By experiment, one obtains for Co (Fm-3m, fcc, for Co) a hyperfine field of 215 kOe.